By experiment, one obtains for YCrB4 (from exp(Eg/2kT) fit, resistivity vs temperature, 300 to 1100 K) a band gap of 0.17 eV.

By experiment, one obtains for C (Fd-3m, diamond, CVD and DC arc jet diamond) a band gap of 5.5 eV.

Measurements on CdAs2 (I4122, tetragonal) yield a band gap of 1.0 eV.

By experiment, one obtains for P (black) a band gap of 0.33 eV.

By experiment, one obtains for CuInSnSe4 a band gap of 0.71 eV.

By experiment, one obtains for Ga2Te3 a band gap of 1.2 eV.

Measurements on GaAs (F-43m, sphalerite, 298 K) yield a band gap of 1.42 eV.

Measurements on CdTe (300 K) yield a band gap of 1.5 eV.

Measurements on LiGaSe2 (298 K) yield a band gap of 3.65 eV.

By experiment, one obtains for CdSe (77 K) a band gap of 1.84 eV.

Measurements on Sr2IrO4 (charge gap, approximate) yield a band gap of 0.62 eV.

Measurements on AsSBr (thermal gap from conductivity, conductivity versus temperature) yield a band gap of 2.5 eV.

By experiment, one obtains for InSb (direct, Gamma8 to Gamma6) a band gap of 0.24 eV.

By experiment, one obtains for Zn3In2S6 a band gap of 2.81 eV.

By experiment, one obtains for InSb (listed for detector operating at 77 K) a band gap of 0.22 eV.

By experiment, one obtains for Cd12Ge17B8O58 (powder) a band gap of 4.27 eV.